FeCO3 (R-3c, siderite) by measurement -> transverse speed of sound 3.59 km/s
Ba6Yb2Al4O15 (ceramic, about 95% dense ceramic, 298 K) by measurement -> transverse speed of sound 2.938 km/s
Pd77.5Cu6Si16.5 (amorphous, 298 K) by measurement -> transverse speed of sound 1.779 km/s
KCl0.205Br0.795 (Fm-3m, rock salt, Hill average from single-crystal constants, 298 K) by measurement -> transverse speed of sound 1.758 km/s
Mo (293 K) by measurement -> transverse speed of sound 3.4 km/s
Pr by measurement -> transverse speed of sound 1.4 km/s
SiO2 (quartz) by measurement -> transverse speed of sound 4.12 km/s
Fe2.31Mg0.36Ca0.24Mn0.12Al2Si3O12 (Ia-3d, garnet, displacement [001], along [110]) by measurement -> transverse speed of sound 4.5 km/s
Be4B (ceramic, contains BeO and BeB2 impurities and some porosity) by measurement -> transverse speed of sound 8.38 km/s
HgTe (polarised along [1-10], along [110], 290 K) by measurement -> transverse speed of sound 1.03 km/s
CoF2 (P42/mnm, rutile, isotropic Hill average from single-crystal elastic constants, 298 K) by measurement -> transverse speed of sound 2.866 km/s
Dy2O3 (Ia-3, polycrystal, Mn2O3 type, 298 K) by measurement -> transverse speed of sound 2.809 km/s